As measured, Se (red monoclinic, 295 K) is found to have a density of 4.46 g/cm³. Ca2(UO2)(CO3)3(H2O)11 (liebigite) was studied experimentally, and its density equals 2.41 g/cm³. Mn3Al2Si3O12 (spessartite, natural mineral, specific gravity) was studied experimentally, and its density equals 4.19 g/cm³. As measured, B (298 K) is found to have a density of 2.4 g/cm³. As measured, BiF5 (tetragonal, 298 K) is found to have a density of 5.55 g/cm³. (NH4)2SiF6 (Fm-3m, cryptohalite, observed) was studied experimentally, and its density equals 2 g/cm³. As measured, Sn2P2O7 (powder, described as amorphous powder) is found to have a density of 4.009 g/cm³. Ca6Si2O7(OH)6 (P-3, jaffeite, from X-ray cell) was studied experimentally, and its density equals 2.58 g/cm³.